Values from experiment

As measured, BeCl2 is found to have a density of 1.9 g/cm³.